Q: What second-harmonic coefficient has been measured for LiNbO3 (at 1058 nm, d22, stoichiometric (Li/Nb = 1.000))?
A: 2.46 pm/V.